## CoSi2 (latent heat of sublimation)
Experimental results
cohesive energy: 341 kcal/mol

## Lu (P63/mmc, hcp, heat of sublimation at 25 C, 298 K)
Experimental results
cohesive energy: 102 kcal/mol

## La (heat of atomization at 300 K, 300 K)
Experimental results
cohesive energy: 102 kcal/mol

## Nb (enthalpy of atomization at 300 K, 300 K)
Experimental results
cohesive energy: 175 kcal/mol

## Hg (solid, heat of sublimation)
Experimental results
cohesive energy: 15 kcal/mol

## Tl (heat of sublimation at room temperature, 298 K)
Experimental results
cohesive energy: 40 kcal/mol

## Pd (298 K)
Experimental results
cohesive energy: 93 kcal/mol

## Mg (enthalpy of sublimation)
Experimental results
cohesive energy: 36 kcal/mol